By experiment, one obtains for Yb0.45Fe0.13Co3.87Sb12.2 (Im-3, 3e+21 carriers per cm³, filled skutterudite, n-type, total, 300 K) a thermal conductivity of 3.89 W/(m K). By experiment, one obtains for Sn (173 K) a thermal conductivity of 76 W/(m K). By experiment, one obtains for Cu26.3Nb2Sn5.7S32 (polycrystal, colusite, ordered, lattice part, sintered at 873 K, approximate, 670 K) a thermal conductivity of 0.76 W/(m K). By experiment, one obtains for Tl0.1Co4Sb12 (Im-3, filled skutterudite, lattice part, 298 K) a thermal conductivity of 3.4 W/(m K). By experiment, one obtains for Ni0.78Cr0.22 (approximate, composition converted from wt%, 373 K) a thermal conductivity of 14 W/(m K). Measurements on BiSbTe3 (lattice part, p-type) yield a thermal conductivity of 1 W/(m K). By experiment, one obtains for Re (polycrystal, hcp, 500 K) a thermal conductivity of 46 W/(m K). By experiment, one obtains for GaP (zincblende, 298 K) a thermal conductivity of 110 W/(m K). By experiment, one obtains for ZrSiO4 (I41/amd, zircon, 363 to 1773 K) a thermal conductivity of 3.46 W/(m K). Measurements on BN (P63/mmc, ceramic, h-BN, hot isostatically pressed, 0.1 mass% B2O3, density 2.2 g/cm3, 298 K) yield a thermal conductivity of 50 W/(m K). By experiment, one obtains for Fe (473 K) a thermal conductivity of 61.4 W/(m K). By experiment, one obtains for MgO (periclase, 311 K) a thermal conductivity of 46.2 W/(m K). Measurements on ZrB2 (ceramic, hot pressed, milled with WC, grain size 6 um, 1598 K) yield a thermal conductivity of 67 W/(m K). By experiment, one obtains for C (Fd-3m, diamond, synthetic, 298 K) a thermal conductivity of 2000 W/(m K). Measurements on Cd (highest-purity specimen, 300 K) yield a thermal conductivity of 104 W/(m K). Measurements on Cu (bulk, 298 K) yield a thermal conductivity of 400 W/(m K). Measurements on BeAl2O4 (Pnma, alexandrite, lightly Cr-doped) yield a thermal conductivity of 20 W/(m K). Measurements on Pb8Ge34Se58 (amorphous, 298 K) yield a thermal conductivity of 0.383 W/(m K). Measurements on Al (100 K) yield a thermal conductivity of 300 W/(m K). By experiment, one obtains for KAlSi3O8 (orthoclase, k11 tensor component, 298 K) a thermal conductivity of 2.9 W/(m K). By experiment, one obtains for Re (polycrystal, hexagonal, 298 K) a thermal conductivity of 54.2 W/(m K). Measurements on Bi0.5Sb1.5Te3 (rhombohedral, along c, 298 K) yield a thermal conductivity of 0.9 W/(m K). Measurements on Ba8Ga16Ge30 (Pm-3n, type-I clathrate, 298 K) yield a thermal conductivity of 1.6 W/(m K). By experiment, one obtains for La2Hf2O7 (1273 K) a thermal conductivity of 1.34 W/(m K).